When As2Se3 (amorphous, adiabatic, 298 K) is measured, the bulk modulus is 14.37 GPa. When TiO2 (P42/mnm, rutile) is measured, the bulk modulus is 217.1 GPa. When TiB2 (ceramic) is measured, the bulk modulus is 260 GPa. When SrTiO3 (isothermal, 298 K) is measured, the bulk modulus is 176 GPa. When SiC (P63mc, 6H) is measured, the bulk modulus is 216.5 GPa. Researchers measured Ti (293 K) and found that its bulk modulus is 107.7 GPa. Researchers measured B (β-rhombohedral) and found that its bulk modulus is 185 GPa. When Ir (Fm-3m, fcc, annealed, 298 K) is measured, the bulk modulus is 371 GPa. Researchers measured LiF (adiabatic, 298 K) and found that its bulk modulus is 69.8 GPa. When CdTe is measured, the bulk modulus is 42.4 GPa. When ZnS (F-43m, zincblende) is measured, the bulk modulus is 77.1 GPa. Researchers measured Ag (isothermal, converted from adiabatic, 800 K) and found that its bulk modulus is 81.6 GPa. When SrO (from single-crystal elastic constants, 160 K) is measured, the bulk modulus is 86.5 GPa. Researchers measured Cu and found that its bulk modulus is 136.5 GPa. When PrO2 (Fm-3m, fluorite) is measured, the bulk modulus is 187.8 GPa. When GaAs (from single-crystal elastic constants, 298 K) is measured, the bulk modulus is 75.4 GPa.